Laboratory data

compound & method & density [g/cm³] \\
\hline
VO (Fm-3m, rock-salt, stoichiometric VO1.00 with many lattice vacancies) & experiment & 5.6 \\
SiO2 (amorphous, shock-amorphised quartz, 360 kbar) & experiment & 2.2 \\
Cu3SbSe4 (disordered zincblende, high-temperature phase, above 688 K) & experiment & 5.9 \\
Cu0.903Zn0.097 & experiment & 8.7 \\